The accepted value for the band gap of TlS2 is 1.4 eV.

TlGaSnSe4 has a 1.95 eV band gap.